Values from experiment

formula, source, unit cell
FeAl2(PO4)2(OH)2(H2O)6 (vauxite), experimental, c = 6.16 Å
"W20O58 (powder, spark plasma sintered)", experimental, "a = 12.08 Å, b = 3.78 Å, c = 23.62 Å"